| formula | Schottky barrier for electrons [eV], measured |
|---|---|
| SiC (4H, epitaxial graphene contact with buffer layer, with C) | 0.36 |
| ZnS (vacuum cleaved, with Pd, 300 K) | 1.87 |
| GaAs (n-type, after 650 C 20 s anneal, with NiAl) | 0.99 |
| Al0.15Ga0.85N (n-type, with Ti) | 1 |
| GaAs (n-type, vacuum-cleaved surface, with Cu, 300 K) | 0.82 |
| Si (n-type, with Ta) | 0.55 |
| SiC (3.5e+15 carriers per cm³, 4H, with Ti) | 0.8 |
| AlN (film, apparent barrier, ideality factor 5.5, inhomogeneous interface, 2 nm GaN cap, Si-doped, with Pt, 293 K) | 0.9 |
| Si ((001) face, n-type, centre of Gaussian barrier distribution, standard deviation 0.008 eV, with Au) | 0.814 |
| Ge (n-type Ge, no interlayer, with Co) | 0.62 |
| WSe2 (extracted with tunnelling model assuming 1.3 eV gap, with Pd) | 0.82 |
| ZnSe (n-type, with Al, 300 K) | 0.76 |
| CdSe (n-type, with Au, 300 K) | 0.7 |
| Al0.48In0.52As (film, MBE-grown, with Au) | 0.69 |
| Si ((111) face, flat-band barrier, vacuum-cleaved surface, with Ag) | 0.79 |
| Si (lightly doped n-type, with Zr) | 0.51 |
| Si ((111) face, intimate contact on vacuum-cleaved surface, with Pb) | 0.72 |
| SiC (P63mc, (0001) face, 4H, n-type, as-deposited contact, with Mo) | 1.11 |
| Ga2O3 ((010) face, β, with Ni, 300 K) | 1.54 |
| Si (back-sputtered surface, with PtSi, 300 K) | 0.85 |
| SrBi2Ta2O9 (film, at 3 V bias, lowered by image field, with Pt) | 0.9 |
| GaAs (n-type, with WN) | 0.84 |
| SiC (P63mc, (0001) face, 4H, n-type, Si face, with Au, 300 K) | 1.85 |
| Ge (n-type, with Cu) | 0.54 |
| Ge (n-type, ideality factor 1.08, with Pt) | 0.57 |
| GaAs (n-type, with Mo, 300 K) | 0.9 |
| GaP (n-type, with Cr, 300 K) | 1.06 |
| GaAs (n-type, NH4OH:H2O cleaned, as-deposited contact, with Cr) | 0.73 |
| GaAs ((110) face, n-type, air-exposed cleaved surface, after 370 C anneal, with Au, C-V) | 0.72 |
| GaSb (n-type, highest reported value, with Pd, 300 K) | 0.6 |
| SiC (P63mc, 6H, n-type, before anneal, with W) | 0.87 |
| GaP (n-type, with Au) | 1.38 |